Measured properties

| formula | unit cell, measured |
|---|---|
| SiNi3 (Pm-3m, L1_2) | a = 3.5 Å |
| SiO2 (coesite) | a = 7.15 Å, b = 12.38 Å, c = 7.15 Å |